Cu0.9Ni0.1 is a metal, with no band gap. Consider NiMoO4 (C2/m), which has a band gap of 2.2 eV. U6Ni has a band gap of 0 eV. It is a metal. What is the band gap of Ni0.3333TiS2? It has none, as it is a metal.